Si (acceptor, upper of two levels, for Pt) | experimental | defect level above the valence band 0.92 eV
SiC (R3m, 15R, acceptor, one of inequivalent lattice sites, for Ga) | experimental | defect level above the valence band 0.305 eV
Si (interstitial, 0/+ transition, emission activation energy, for C) | experimental | defect level above the valence band 0.27 eV
Si (Fd-3m, diamond, acceptor, for In) | experimental | defect level above the valence band 0.157 eV
Si (double donor, Mn on Si site, p-type, approximate, for Mn) | experimental | defect level above the valence band 0.29 eV
Ge (acceptor, second ionization level (E2), for Mn) | experimental | defect level above the valence band 0.37 eV
Ge (acceptor, low concentration, for Au) | experimental | defect level above the valence band 0.5 eV
Si (donor, interstitial-substitutional pair, activation energy, for CrGa pair) | experimental | defect level above the valence band 0.48 eV
GaP (film, acceptor, Fe diffused into n-type epitaxial layers, for Fe) | experimental | defect level above the valence band 0.84 eV
GaN (acceptor, -/0 transition, Ga site, for Cd) | experimental | defect level above the valence band 0.55 eV
Ge (acceptor ionization energy, for Ga) | experimental | defect level above the valence band 0.011 eV
Si (donor, substitutional Ag, for Ag) | experimental | defect level above the valence band 0.34 eV